Q: What vacancy migration energy has been measured for Al (single vacancy, stage III recovery after electron irradiation)?
A: 0.62 eV.

Q: What vacancy migration energy has been measured for Fe (bcc, recovery stage III)?
A: 0.6 eV.

Q: What vacancy migration energy has been measured for Si (neutral vacancy, for Si)?
A: 0.4 eV.

Q: What vacancy migration energy has been measured for Si (monovacancy, approximate value)?
A: 0.33 eV.

Q: What vacancy migration energy has been measured for V (Im-3m, bcc)?
A: 0.5 eV.

Q: What vacancy migration energy has been measured for KI (anion vacancy, for I)?
A: 1.29 eV.

Q: What vacancy migration energy has been measured for Au (Fm-3m, fcc)?
A: 0.84 eV.

Task: give the experimental result for PbFCl (for Cl, along c).
Answer: vacancy migration energy 0.28 eV

Q: What vacancy migration energy has been measured for Ce0.89Sm0.11O1.945 (activation energy of oxygen vacancy diffusion within single grains, for O, 253 to 433 K)?
A: 1.12 eV.

Q: What vacancy migration energy has been measured for KCl (cation vacancy, for K)?
A: 0.76 eV.

Q: What vacancy migration energy has been measured for MgO (from anion diffusion, impurity-controlled, for O)?
A: 2.42 eV.

Q: What vacancy migration energy has been measured for KBr (cation vacancy, for K)?
A: 0.67 eV.

Q: What vacancy migration energy has been measured for Cd (P63/mmc, hcp, monovacancy)?
A: 0.38 eV.

Q: What vacancy migration energy has been measured for AgCl (for Ag)?
A: 0.26 eV.

Task: give the experimental result for Pb (fcc).
Answer: vacancy migration energy 0.54 eV

Q: What vacancy migration energy has been measured for Mo?
A: 1.26 eV.